formula & method & magnetic order \\
\hline
CoMnO3 (R-3, ilmenite) & experiment & ferrimagnetic \\
NpC & experiment & ferromagnetic \\
Fe0.02Sn0.98S2 & experiment & ferromagnetic \\
GdPd2Si2 & experiment & antiferromagnetic \\
Cu0.125Mn0.425Al0.45 (polycrystal, bcc κ, nominal composition, regardless of aging) & experiment & ferromagnetic \\
Ho2Co7B3 & experiment & ferrimagnetic \\
Ni3Mn (atomically ordered superlattice state) & experiment & ferromagnetic \\
Ag2NiInF7 (small ferromagnetic component) & experiment & antiferromagnetic \\
NiO (rhombohedrally distorted NaCl type) & experiment & antiferromagnetic \\
Rb2CuF4 (I4/mmm, K2NiF4 type) & experiment & ferromagnetic \\
LuFe4B (CeCo4B type) & experiment & ferromagnetic \\
ErScO3 (orthorhombic, metastable phase) & experiment & antiferromagnetic \\
Eu1.0Tm2.0Ga0.6Fe4.4O12 (Ia-3d, film, garnet) & experiment & ferrimagnetic \\
ErFe6Ge6 & experiment & antiferromagnetic \\
NpAl2 (Fd-3m, cubic Laves phase (MgCu2 type)) & experiment & ferromagnetic \\
EuO (fcc) & experiment & ferromagnetic \\